formula & method & cohesive energy [kJ/mol] \\
\hline
Pd (enthalpy of atomisation at 298 K, 298 K) & experiment & 372.3 \\
Mn (atomization enthalpy at 0 K, 0 K) & experiment & 282 \\
Ag (enthalpy of atomization) & experiment & 285 \\
Mo (enthalpy of formation of monatomic gas at 298 K, 298 K) & experiment & 656.5 \\
SiC & experiment & 1227.7 \\
Ni (standard sublimation enthalpy) & experiment & 430 \\
C (sublimation enthalpy at 298 K, not 0 K, 298 K) & experiment & 716.67 \\
Bi & experiment & 210 \\